Experimental results

Experiment gives ZnGeP2 a heat capacity of 92.8 J/(mol K).

Experiment gives FeTiO3 (R-3, ilmenite, 298 K) a heat capacity of 99.5 J/(mol K).

Experiment gives CaCO3 (Pnma, aragonite) a heat capacity of 81.25 J/(mol K).

Experiments find that HfF4 (298.15 K) has a heat capacity of 100.4 J/(mol K).